Experimental results

Task: give the experimental result for Re (100 K).
Answer: thermal conductivity 59 W/(m K)

Q: What thermal conductivity has been measured for Si0.7Ge0.3 (film, p-type, PECVD, polycrystalline, annealed at 650 C)?
A: 1.8 W/(m K).

Q: What thermal conductivity has been measured for Sm2O3 (cubic)?
A: 2.08 W/(m K).

Task: give the experimental result for Ni0.78Cr0.22 (273 K).
Answer: thermal conductivity 12 W/(m K)

Task: give the experimental result for Zr (highest-purity specimen, 100 K).
Answer: thermal conductivity 34 W/(m K)

Q: What thermal conductivity has been measured for Ne (solid, at the triple point, 24.54 K)?
A: 0.31 W/(m K).

Task: give the experimental result for Ta (508 um diameter fiber).
Answer: thermal conductivity 55 W/(m K)

Q: What thermal conductivity has been measured for In?
A: 82 W/(m K).